Values from experiment

Q: What optical gap has been measured for TiO2 (P42/mnm, film, rutile, PLD film on alpha-Al2O3 (0001))?
A: 3.03 eV.

Q: What optical gap has been measured for WO3 (film, crystalline sol-gel film)?
A: 3.1 eV.

Task: give the experimental result for SbSI (bulk, light polarised along [001], along c, 301 K).
Answer: optical gap 1.82 eV

Q: What optical gap has been measured for C (Fd-3m, diamond)?
A: 5.45 eV.

Task: give the experimental result for Se0.9Te0.1 (approximate, nominal composition, optical absorption).
Answer: optical gap 1.45 eV

Task: give the experimental result for PrSF (tetragonal, PbFCl type, diffuse reflectance).
Answer: optical gap 2.6 eV

Q: What optical gap has been measured for ZnSe (film, 271 nm thick, sputtered at 100 W, ellipsometry)?
A: 2.61 eV.

Task: give the experimental result for YBa2Cu3O6.1 (charge-transfer gap excitation, approximate, insulating low-oxygen composition, reflectivity, in the basal plane, 298 K).
Answer: optical gap 1.7 eV

Q: What optical gap has been measured for HgGa2S4 (if edge interpreted as direct, unpolarized light, absorption edge)?
A: 2.84 eV.

Q: What optical gap has been measured for CuGaSe2 (film, co-evaporated, slightly Cu-poor, Cu:Ga:Se = 23.3:25.7:51)?
A: 1.68 eV.

Q: What optical gap has been measured for Cs2PbI2Cl2 (I4/mmm, direct, exciton absorption subtracted, UV-vis diffuse reflectance)?
A: 3.04 eV.

Task: give the experimental result for Ga2O3 (film, sputtered at room temperature, optical transmittance and reflectance).
Answer: optical gap 4.7 eV